| Material | Eg (eV) |
|---|---|
| Ti₄AlN₃ | 0 |
| PtTi₃ | 0 |